Reported measurements

Measurements on Co3(PO4)2 (sarcopside) yield a unit cell of a = 10.33 Å, b = 4.75 Å, c = 5.92 Å. By experiment, one obtains for CdGa2S4 (I-4, defect chalcopyrite, 298 K) a unit cell of a = 5.56 Å. By experiment, one obtains for CuDy5Pb3S11 (orthorhombic) a unit cell of a = 3.96 Å, b = 13.07 Å. Measurements on LiNi0.5Mn1.5O4 (spinel, superstructure on octahedral sites) yield a unit cell of a = 8.17 Å. By experiment, one obtains for CeFeO3 (perovskite, pseudocubic cell) a unit cell of a = 3.9 Å. Measurements on Ti0.455Co0.545 (cubic TiCo) yield a unit cell of a = 2.96 Å. Measurements on BaZrO3 (Pm-3m, cubic perovskite) yield a unit cell of a = 4.19 Å. By experiment, one obtains for Na6Mg(SO4)4 (vanthoffite) a unit cell of a = 9.79 Å, b = 9.21 Å, c = 8.19 Å.